## Ti (β (bcc), for Be, 1188 to 1573 K)
Lab-measured results
activation energy of diffusion: 40.2 kcal/mol

## In (for Ag, along c, 298 to 413 K)
Lab-measured results
activation energy of diffusion: 11.5 kcal/mol

## U (Im-3m, γ (bcc), high-temperature linear part of Arrhenius plot, for Cu)
Lab-measured results
activation energy of diffusion: 24.06 kcal/mol

## Cr0.81Fe0.19 (for Fe, 1273 to 1423 K)
Lab-measured results
activation energy of diffusion: 68 kcal/mol